| compound | unit cell, experimental |
|---|---|
| MgFe2O4 | a = 8.38 Å |
| Li2Te2O5 (β) | a = 5.194 Å, b = 8.17 Å, c = 24.165 Å |
| TiCr2 (P63/mmc, MgZn2 type, high-temperature modification) | a = 4.921 Å, c = 7.984 Å |
| Ni10P3Sn5 (Ni10P3Sn5 type, triclinic, in Ni-P-Sn sample annealed at 200 °C) | a = 6.474 Å |
| CdTe (F-43m, zincblende, 298 K) | a = 6.481 Å |
| NdBi (Fm-3m, NaCl type) | a = 6.422 Å |
| SrCO3 (rhombohedral (high-temperature), hexagonal axes, 1238 K) | a = 5.106 Å, c = 9.516 Å |
| Ba(Ca0.5Mo0.5)O3 (perovskite, (NH4)3FeF6 type) | a = 8.355 Å |
| Pb3Mn3TeAs2O14 (polycrystal, trigonal) | a = 8.596 Å, c = 5.362 Å |
| WC (hexagonal, given as atomic spacing in the (0001) plane) | a = 2.901 Å |
| Zr0.85Ca0.15O1.85 (Fm-3m, cubic fluorite) | a = 5.144 Å |
| KFeF3 (perovskite-type) | a = 4.12 Å |
| Cu(UO2)2(PO4)2(H2O)8 (P4/n, meta-torbernite) | a = 6.969 Å, c = 17.306 Å |
| BaFe0.5W0.5O3 (perovskite, doubled cubic or pseudocubic cell, 8 ABX3 formulas) | a = 8.133 Å |
| GdCu (Pm-3m, CsCl type) | a = 3.503 Å |
| Sb2Te3 (rhombohedral) | c = 30.35 Å |